Measured properties

composition & method & elastic constant C12 [GPa] \\
\hline
Zr (P63/mmc, hcp, 298 K) & experiment & 72.8 \\
CaF2 (cubic, 298 K) & experiment & 43.98 \\
Si (adiabatic, 298 K) & experiment & 63.9 \\
LiIO3 (α, constant electric field) & experiment & 31.9 \\